Values from experiment

| composition | cohesive energy [eV per atom], lab-measured |
|---|---|
| Pr (standard sublimation enthalpy) | 3.71 |
| Fe (Im-3m, bcc, 298 K) | 3.9 |
| F (solid, at 298.15 K or the melting point, whichever is lower) | 0.867 |
| Sm2O3 (cubic, atomization enthalpy at 298 K, 298 K) | 6.17 |
| Ni (heat of atomization) | 4.46 |
| Si3N4 (hexagonal, atomization energy from thermochemical data at 298 K, 298 K) | 5.93 |
| Tl | 1.8 |
| TiO | 6.44 |
| Ca (heat of sublimation at 25 C, 298 K) | 1.85 |
| GaN | 4.56 |
| InSb (enthalpy of atomisation) | 2.78 |
| C (graphite) | 7.37 |
| V (Im-3m, bcc) | 5.3 |
| AlN | 5.8 |
| C (heat of sublimation at 298 K, 298 K) | 7.42 |
| RbCl (Fm-3m, NaCl structure) | 3.17 |
| Ir (tabulated as surface binding energy, taken equal to cohesive energy) | 6.94 |
| I (standard atomization enthalpy) | 1.11 |
| CrO3 (rhombic, 0 K) | 4.4911 |